Measured properties

Experiment gives BN (P63mc, wurtzite, before annealing) a unit cell of a = 2.55 Å, c = 4.22 Å.

Experiments find that BaCd11 (bc tetragonal) has a unit cell of a = 12.02 Å, c = 7.74 Å.